## Fe0.75Ni2.25P
Measured results
Curie temperature: 120 K

## Y3Fe5O12 (Ia-3d, garnet)
Measured results
Curie temperature: 560 K

## CdCr2Se4 (in 0.9 kOe field, extrapolated from steepest part of magnetization curve)
Measured results
Curie temperature: 140 K

## Fe5Si3
Measured results
Curie temperature: 376 K

## Cr3Te4
Measured results
Curie temperature: 300 K